According to lab measurements, CoSb3 (1.4e+18 carriers per cm³, cyclotron mass, p-type) has a hole mass of 0.11 m_e.

In the laboratory, Ge (Fd-3m, diamond, heavy holes, 300 K) shows a hole mass of 0.3 m_e.